Reported measurements

Tm (polycrystal, low temperature, electronic ground state only, rolled foil, for Tm) | measured | hyperfine field 650 T
Fe2Si4O10(OH)2 (ferripyrophyllite, 2M monoclinic, octahedral M2 site, for Fe, 4.2 K) | measured | hyperfine field 51.8 T
Fe (dilute impurity in iron host, for Re) | measured | hyperfine field 75 T
GdN (for Gd) | measured | hyperfine field 35 T